By experiment, one obtains for La1.2Sr1.8Mn2O7 (apical Mn-O(1), shared between layers, for Mn-O, 298 K) a bond length of 1.942 Å.